InP (at 590.4 nm, 245 K) | measured | extinction coefficient 0.43685
Cr (at 488 nm) | measured | extinction coefficient 4.39
Au (at 563.18 nm) | measured | extinction coefficient 2.54
Al (film, at 380 nm, vacuum-evaporated, 1961 high-purity film) | measured | extinction coefficient 4.25
In (film, at 650 nm, 295 K) | measured | extinction coefficient 5.42
Si (at 250 nm) | measured | extinction coefficient 3.632
Si (at 206.6 nm) | measured | extinction coefficient 2.77
Bi (at 488 nm) | measured | extinction coefficient 2.6
Ti (at 488 nm) | measured | extinction coefficient 2.37
Sb2Se3 (amorphous, at 800 nm) | measured | extinction coefficient 0.028
Nb (at 527.6 nm) | measured | extinction coefficient 2.88
Fe3O4 (at 557.5 nm) | measured | extinction coefficient 0.71
Nb (at 546.1 nm) | measured | extinction coefficient 3.6
Si (at 550 nm) | measured | extinction coefficient 0.0284
Cu (at 650 nm, bulk copper) | measured | extinction coefficient 3.9104
Pb (at 589.3 nm, 298 K) | measured | extinction coefficient 3.48